Values from experiment

## FeS (troilite)
Measured results
Néel temperature: 330 °C

## FeBO3 (57Fe isotope, canted antiferromagnet)
Measured results
Néel temperature: 76 °C

## Fe2O3 (hematite, mineral sample, DTA peak, printed as Curie point)
Measured results
Néel temperature: 675 °C

## Fe2O3 (hematite, printed as Curie temperature; loss of weak ferromagnetism)
Measured results
Néel temperature: 675 °C